Reported measurements

Task: give the experimental result for Ge0.3Si0.7 (1.8e+20 carriers per cm³, p-type, B-doped, 973 K).
Answer: Seebeck coefficient 244 μV/K

Task: give the experimental result for Sr8Al6Ga10Si30 (4.6e+21 carriers per cm³, type I clathrate, 298 K).
Answer: Seebeck coefficient -10 μV/K

Q: What Seebeck coefficient has been measured for Cr2B5?
A: -1.6 μV/K.

Task: give the experimental result for W (273 K).
Answer: Seebeck coefficient 0.1 μV/K

Q: What Seebeck coefficient has been measured for Er (300 K)?
A: -0.1 μV/K.

Task: give the experimental result for MnB2.
Answer: Seebeck coefficient 3.9 μV/K

Task: give the experimental result for GdB6.
Answer: Seebeck coefficient 0.1 μV/K

Task: give the experimental result for Ta (polycrystal, 40 K).
Answer: Seebeck coefficient 1.5 μV/K

Task: give the experimental result for LaS1.376 (cation-deficient R3-xS4 phase, metallic conduction, 323 K).
Answer: Seebeck coefficient -20 μV/K

Task: give the experimental result for U (500 K).
Answer: Seebeck coefficient 11 μV/K

Task: give the experimental result for Cd3(As0.7P0.3)2 (2.7e+18 carriers per cm³, n-type, zero magnetic field, 300 K).
Answer: Seebeck coefficient -56.2 μV/K

Q: What Seebeck coefficient has been measured for Mg (373 K)?
A: -1.5 μV/K.

Q: What Seebeck coefficient has been measured for Ru (orientation average, 150 K)?
A: -1.1 μV/K.

Task: give the experimental result for Au (300 K).
Answer: Seebeck coefficient 1.9 μV/K

Q: What Seebeck coefficient has been measured for V (473 K)?
A: 0.9 μV/K.

Q: What Seebeck coefficient has been measured for TiAl?
A: 5.5 μV/K.

Task: give the experimental result for V4O7 (metallic phase, above 250 K transition).
Answer: Seebeck coefficient -10 μV/K

Q: What Seebeck coefficient has been measured for Zr (373 K)?
A: 8.3 μV/K.

Q: What Seebeck coefficient has been measured for In2Mo6Se6 (near-constant high-temperature value, along c)?
A: -5 μV/K.

Q: What Seebeck coefficient has been measured for TiC0.83 (approximate value)?
A: -2.5 μV/K.

Q: What Seebeck coefficient has been measured for TaC0.74?
A: -19.5 μV/K.

Q: What Seebeck coefficient has been measured for NbN (arc-melted, annealed, 300 K)?
A: 2.8 μV/K.

Task: give the experimental result for Bi2Te3 (film, 4.7e+20 carriers per cm³, n-type, sputtered, annealed at 200 C).
Answer: Seebeck coefficient -108.8 μV/K

Q: What Seebeck coefficient has been measured for Sb (rhombohedral, along bisectional axis, in the basal plane, 500 K)?
A: 53 μV/K.